- Fe (Im-3m, powder, α, unreacted Fe in ball-milled Fe-Al powder, for Fe, 298 K): hyperfine field (measured) 32.93 T
- Fe2O3 (maghemite (γ), for Fe, 300 K): hyperfine field (measured) 50.3 T
- Ca0.5La0.5FeO2.744 (powder, perovskite, octahedral Fe3+, S=5/2, for Fe): hyperfine field (measured) 51.49 T
- NpPd3 (for Np, 4.2 K): hyperfine field (measured) 335 T
- BaFe12O19 (ceramic, 4f2 octahedral site, for Fe): hyperfine field (measured) 52.16 T
- Li0.5Mg0.2Cr1.25Fe1.117O4 (ceramic, spinel, tetrahedral A site, for Fe, 77 K): hyperfine field (measured) 48.2 T
- Ni (foil, for Ni, 4.2 K): hyperfine field (measured) 7.5 T
- Fe3Si (Fm-3m, D0_3, A and C sites, for Fe): hyperfine field (measured) 20 T
- Fe0.83Ga0.17 (Im-3m, polycrystal, A2, mean field, for Fe, 298 K): hyperfine field (measured) 30.8 T
- Fe3O4 (one of two Fe sites, lower isomer shift, for Fe, 300 K): hyperfine field (measured) 49.3 T
- Fe0.8Al0.2 (powder, bcc disordered, mean of distribution, mechanically alloyed 24 h, nanocrystalline, for Fe): hyperfine field (measured) 28.3 T
- Fe2O3 (R-3c, powder, hematite, natural sample, for Fe, 110 K): hyperfine field (measured) 53.6 T